Measured properties

compound	melting point (experimental) [°C]
Ga2O3 (C2/m, β)	1793
PuSb (Fm-3m, rocksalt, in argon at about 3 atm)	1980
CuNbCl6 (incongruent)	255
Dy2SnSe5 (congruent)	1100
Dy2Ge2Se7 (congruent)	1020
CsI (Pm-3m, CsCl type)	621
ZrRh (congruent)	1890
CsF (Fm-3m, NaCl structure)	703
TaC (approximate)	3800
Cu(NO3)2	255
HfC (cubic)	3925
Sm2S3 (approximate)	1780
AuMg	1160
ThO2 (cubic)	3300
GaAs (F-43m, zincblende, with loss of As vapour)	1238
MgCl2(H2O)6 (C2/m)	117